Reported measurements

composition & method & ionisation energy [eV] \\
\hline
SiC (hexagonal, photoemission threshold) & experiment & 7 \\
NaI (photoemission threshold) & experiment & 7.3 \\
Cu2ZnSnS4 & experiment & 5.28 \\
CuSbS2 (surface cleaned in vacuo, thermally treated) & experiment & 4.98 \\
Si & experiment & 5.35 \\
GaAs & experiment & 5.5 \\
Ge (vacuum-cleaved surface) & experiment & 4.8 \\
KF & experiment & 10.44 \\
CsI & experiment & 6.4 \\
MgO (film, 2 nm film on Mo(100) or W(110)) & experiment & 6.7 \\
Cs2SnI6 (approximate value) & experiment & 5.92 \\
Zn2Mo3O8 (film, polycrystalline, n-type, as-deposited) & experiment & 6.3 \\
Si ((111) face, p-type, minutes after vacuum cleavage, 300 K) & experiment & 5.15 \\
NiO & experiment & 5.4 \\
ZnS & experiment & 7.5 \\
EuTe (Fm-3m) & experiment & 4.6 \\